Researchers measured NH4H2PO4 (along c, 223 to 323 K) and found that its linear thermal expansion coefficient is 4.2 10⁻⁶/K. Researchers measured ZnO (P63mc, wurtzite, along c, 298 K) and found that its linear thermal expansion coefficient is 2.49 10⁻⁶/K. When AlN (P63mc, ceramic, wurtzite, hot-pressed, 2% porosity, 298 to 1273 K) is measured, the linear thermal expansion coefficient is 5.64 10⁻⁶/K. Researchers measured Pt (293 to 473 K) and found that its linear thermal expansion coefficient is 9.2 10⁻⁶/K. Researchers measured MgO and found that its linear thermal expansion coefficient is 13.9 10⁻⁶/K. Researchers measured Pt (1000 K) and found that its linear thermal expansion coefficient is 10.8 10⁻⁶/K. When NdSmEuGdDyHoTa6O24 (ceramic, monoclinic, 1473 K) is measured, the linear thermal expansion coefficient is 9.25 10⁻⁶/K. When Os (along c, 523 K) is measured, the linear thermal expansion coefficient is 6.6 10⁻⁶/K. When YSi2 is measured, the linear thermal expansion coefficient is 7.8 10⁻⁶/K. Researchers measured GaAs and found that its linear thermal expansion coefficient is 6.4 10⁻⁶/K. Researchers measured TiO2 (P42/mnm, rutile, leading term of polynomial fit to data, in the basal plane, 273 K) and found that its linear thermal expansion coefficient is 7.249 10⁻⁶/K. Researchers measured BeO (373 K) and found that its linear thermal expansion coefficient is 5.5 10⁻⁶/K. When CrO2 (tetragonal, along a, 298 K) is measured, the linear thermal expansion coefficient is 18.8 10⁻⁶/K. Researchers measured W2C (hexagonal) and found that its linear thermal expansion coefficient is 5.8 10⁻⁶/K. When LaSrAlO4 (I4/mmm, powder, K2NiF4 type, along c, 298 to 1273 K) is measured, the linear thermal expansion coefficient is 17.75 10⁻⁶/K. Researchers measured NaBr (123 K) and found that its linear thermal expansion coefficient is 33.6 10⁻⁶/K.